Experimental results

Task: give the experimental result for InP ((110) face, n-type, chemically etched surface, with Ni, 183 K).
Answer: Schottky barrier for electrons 0.41 eV

Q: What Schottky barrier for electrons has been measured for GaAs ((100) face, n-type, with Au)?
A: 0.89 eV.

Q: What Schottky barrier for electrons has been measured for Si ((100) face, unetched control, possible thin interfacial layer, with Au, 298 K)?
A: 1.02 eV.

Q: What Schottky barrier for electrons has been measured for Si (n-type, no interlayer, with Mg)?
A: 0.38 eV.

Q: What Schottky barrier for electrons has been measured for GaAs (n-type, with Pt, 300 K)?
A: 0.9 eV.

Q: What Schottky barrier for electrons has been measured for InP (n-type; average where reported values spread, with Sn, 300 K)?
A: 0.35 eV.

Q: What Schottky barrier for electrons has been measured for GaN ((0001) face, laterally homogeneous, extrapolated to n=1, with Pb)?
A: 0.73 eV.

Task: give the experimental result for Si ((001) face, laterally homogeneous contact, extrapolated to 0 K, with PtSi, 0 K).
Answer: Schottky barrier for electrons 0.923 eV

Q: What Schottky barrier for electrons has been measured for GaN (n-type, with Ag)?
A: 0.82 eV.

Task: give the experimental result for Si (n-type, typical value, with Pt).
Answer: Schottky barrier for electrons 0.9 eV

Task: give the experimental result for InP ((110) face, n-type, clean UHV-cleaved surface, with Ag).
Answer: Schottky barrier for electrons 0.42 eV

Q: What Schottky barrier for electrons has been measured for GaAs ((100) face, n-type, about 100 A Te interlayer, with Au)?
A: 0.78 eV.

Q: What Schottky barrier for electrons has been measured for GaAs ((100) face, n-type, CE surface, with Al, 300 K)?
A: 0.9 eV.

Task: give the experimental result for Si (n-type, with TiSi2).
Answer: Schottky barrier for electrons 0.61 eV

Task: give the experimental result for ZnO (chemically cleaned, air-exposed, with Au).
Answer: Schottky barrier for electrons 0.66 eV

Q: What Schottky barrier for electrons has been measured for SiC (P63mc, (0001) face, 6H, n-type, Si face, with Au, 300 K)?
A: 1.37 eV.

Task: give the experimental result for Si (n-type, with Cu).
Answer: Schottky barrier for electrons 0.79 eV

Task: give the experimental result for Si (amorphous, film, a-Si:H, hydrogenated amorphous silicon (a-Si:H), with Pt).
Answer: Schottky barrier for electrons 1.12 eV

Task: give the experimental result for Al0.48In0.52As (film, n-type, MBE epilayer on InP, with Al).
Answer: Schottky barrier for electrons 0.56 eV

Q: What Schottky barrier for electrons has been measured for SiC (P63mc, 6H, n-type, Fermi-level pinning, with Cs)?
A: 0.57 eV.

Q: What Schottky barrier for electrons has been measured for Bi2O3 (film, passive film grown on the metal, in electrolyte, with Bi)?
A: 1.4 eV.

Task: give the experimental result for GaN (Au/Pt/Ti multilayer contact, annealed 300 C in H2/N2, n-type).
Answer: Schottky barrier for electrons 0.61 eV

Q: What Schottky barrier for electrons has been measured for Hg0.3Cd0.7Te ((111) face, I:KI:HBr etched surface, with Pt)?
A: 0.693 eV.

Task: give the experimental result for ZnO ((10-10) face, n-type, with Au).
Answer: Schottky barrier for electrons 0.65 eV

Q: What Schottky barrier for electrons has been measured for ZnS (with Ti, 300 K)?
A: 1.1 eV.

Q: What Schottky barrier for electrons has been measured for Si (film, 1e+17 carriers per cm³, n-type epitaxial layer, ideality factor 1.09, with Ti)?
A: 0.49 eV.

Task: give the experimental result for GaN (P63mc, (0001) face, 2H, n-type, laterally homogeneous, image-force lowering not corrected, with Au).
Answer: Schottky barrier for electrons 1.04 eV

Task: give the experimental result for CuInSe2 (I-42d, chalcopyrite, effective barrier height, with Au).
Answer: Schottky barrier for electrons 0.47 eV

Task: give the experimental result for Si ((110) face, with CoSi2).
Answer: Schottky barrier for electrons 0.7 eV

Q: What Schottky barrier for electrons has been measured for Si (n-type, before heat treatment, with Al)?
A: 0.68 eV.

Q: What Schottky barrier for electrons has been measured for Si0.82Ge0.18 (amorphous, film, hydrogenated (a-SiGe:H), ideality factor 1.24, with Pt, 298 K)?
A: 0.85 eV.

Task: give the experimental result for Si ((111) face, epitaxial Pb, Si(111)(√3x√3)R30°-Pb interface structure, with Pb).
Answer: Schottky barrier for electrons 0.93 eV